Measured properties

## NiAl2O4 (293 K)
Experimental results
density: 4.45 g/cm³

## PuB (cubic, theoretical density from lattice)
Experimental results
density: 13.94 g/cm³

## HgS (trigonal, red, 293 K)
Experimental results
density: 8.1 g/cm³

## IrP2 (P21/c, arsenopyrite, 298 K)
Experimental results
density: 9.33 g/cm³

## PbWO4 (tetragonal scheelite-type)
Experimental results
density: 8.28 g/cm³

## IrP3 (skutterudite)
Experimental results
density: 7.36 g/cm³

## Mg0.8Fe0.2SiO3 (orthorhombic pyroxene, 298 K)
Experimental results
density: 3.373 g/cm³

## Ag (polycrystal, annealed, 99.95% pure, 298 K)
Experimental results
density: 10.49 g/cm³